Measured properties

AlN (film, direct, sputtered at 100% nitrogen, Tauc plot, 298 K) | measured | optical gap 5.6 eV
Ca5Ga2Sb6 (Pbam, Ca5Ga2As6 type, optical absorption) | measured | optical gap 0.4 eV